## Al (fcc)
Experimental results
vacancy formation energy: 0.71 eV

## Ni76Al24 (Pm-3m, L1_2, nominal value, vacancy sublattice not identified)
Experimental results
vacancy formation energy: 1.6 eV

## Pb
Experimental results
vacancy formation energy: 0.58 eV

## CuAu (disordered alloy)
Experimental results
vacancy formation energy: 1 eV

## Ni74.1Al25.9 (effective enthalpy, 74.1 at.% Ni, for Ni)
Experimental results
vacancy formation energy: 1.65 eV

## Cu (monovacancy, trapping model analysis)
Experimental results
vacancy formation energy: 1.28 eV

## Au (fcc, for Au)
Experimental results
vacancy formation energy: 0.94 eV

## Au (fcc, for Au)
Experimental results
vacancy formation energy: 0.97 eV

## Pt
Experimental results
vacancy formation energy: 1.35 eV

## Au (polycrystal, 99.999% pure wire)
Experimental results
vacancy formation energy: 1.02 eV

## Ge (for Ge)
Experimental results
vacancy formation energy: 1.9 eV

## Ag (monovacancy, trapping model analysis)
Experimental results
vacancy formation energy: 1.2 eV

## Ag (Fm-3m, fcc)
Experimental results
vacancy formation energy: 1.12 eV

## Al
Experimental results
vacancy formation energy: 0.67 eV

## YBa2Cu3O7 (tetragonal, oxygen-deficient, equilibrium in air, above about 600 C, for O)
Experimental results
vacancy formation energy: 0.284 eV

## Pb (Fm-3m, fcc)
Experimental results
vacancy formation energy: 0.58 eV